What is the energy gap of LaNi3Cu2? It has none, as it is a metal. The energy gap of Cu2BaSnSe4 is 1.72 eV.